[experimental] H2O2 (solid): heat of fusion = 12.51 kJ/mol
[experimental] Pb: heat of fusion = 4.98 kJ/mol
[experimental] Ho: heat of fusion = 12.4 kJ/mol
[experimental] PbO: heat of fusion = 25.58 kJ/mol
[experimental] Mg (P63/mmc, hcp, 99.9% purity): heat of fusion = 8.786 kJ/mol
[experimental] SnCl2: heat of fusion = 12.6 kJ/mol
[experimental] Cr2O3: heat of fusion = 125 kJ/mol
[experimental] LiBO2 (monoclinic): heat of fusion = 33.85 kJ/mol
[experimental] Ni: heat of fusion = 17 kJ/mol
[experimental] TeO2: heat of fusion = 29.5 kJ/mol
[experimental] CsBO2: heat of fusion = 34.8 kJ/mol
[experimental] B2S3 (monoclinic): heat of fusion = 48.1 kJ/mol
[experimental] Ni: heat of fusion = 17.7 kJ/mol
[experimental] Cu: heat of fusion = 13.02 kJ/mol
[experimental] WOCl4: heat of fusion = 45 kJ/mol
[experimental] B2O3: heat of fusion = 24.071 kJ/mol
[experimental] Ag: heat of fusion = 11.72 kJ/mol
[experimental] Te: heat of fusion = 17 kJ/mol
[experimental] GaBr3: heat of fusion = 11.71 kJ/mol
[experimental] N2O (Pa-3): heat of fusion = 6.54 kJ/mol
[experimental] Fe (δ): heat of fusion = 13.8 kJ/mol
[experimental] PbI2: heat of fusion = 23.43 kJ/mol
[experimental] K: heat of fusion = 2.33 kJ/mol
[experimental] MgSiO3: heat of fusion = 71 kJ/mol
[experimental] Ar (Fm-3m, fcc): heat of fusion = 1.12 kJ/mol
[experimental] Cs (Im-3m, bcc): heat of fusion = 2.09 kJ/mol
[experimental] BaI2: heat of fusion = 26.53 kJ/mol
[experimental] HoBr3: heat of fusion = 50.1 kJ/mol
[experimental] CaAl2: heat of fusion = 63.2 kJ/mol
[experimental] NaBr: heat of fusion = 25.52 kJ/mol
[experimental] P (white (α-P4)): heat of fusion = 0.627 kJ/mol
[experimental] Cu: heat of fusion = 13.38 kJ/mol